Reported measurements

[measured] Co2FeGa: Curie temperature = 1093 K
[measured] Ni0.89Cr0.11 (cubic): Curie temperature = 20 K
[measured] Fe81Ga19 (approximate): Curie temperature = 950 K
[measured] Ni2.19Mn0.81Ga (coupled magnetic and structural transition): Curie temperature = 335 K
[measured] CuK2Cl4(H2O)2: Curie temperature = 0.882 K
[measured] Ni54.27Mn21.30Ga24.43 (powder, on cooling, stress-relief annealed in vacuum): Curie temperature = 339.8 K
[measured] La0.65Pb0.35MnO3 (film, annealed at 850 C): Curie temperature = 354 K
[measured] Co2MnGe0.75Ga0.25 (Fm-3m, L2_1): Curie temperature = 895 K
[measured] Ca1.5Sr0.5FeReO6 (double perovskite): Curie temperature = 490 K
[measured] Gd2BrC: Curie temperature = 110 K
[measured] Mn1.15Fe0.85P0.52Si0.45B0.03 (P-62m, polycrystal, Fe2P type, annealed copper-mould casting, minor Mn3Fe2Si3 phase, thermal hysteresis 10.5 K): Curie temperature = 251 K
[measured] Co: Curie temperature = 1382 K
[measured] CoPt3 (Pm-3m, Cu3Au type, atomically ordered): Curie temperature = 290 K
[measured] Pr0.8Dy0.2Ni2: Curie temperature = 22.1 K
[measured] La0.667Sr0.333MnO3 (bulk value): Curie temperature = 350 K
[measured] NdN (Fm-3m, NaCl type): Curie temperature = 25 K
[measured] CuCr2Se3Cl: Curie temperature = 383 K
[measured] K2AgF4 (α, layered perovskite): Curie temperature = 13.4 K
[measured] Fe3Al (bcc, CsCl superlattice): Curie temperature = 773 K
[measured] HoAl2: Curie temperature = 25 K
[measured] Fe0.8Co0.2: Curie temperature = 1223 K
[measured] Li0.5Fe2.5O4 (Fd-3m, spinel): Curie temperature = 893 K
[measured] Dy0.6Pr0.4Co5: Curie temperature = 960 K
[measured] YBaCo2O5.5 (approximate, para-ferromagnetic transition, antiferromagnetic at lower temperature): Curie temperature = 300 K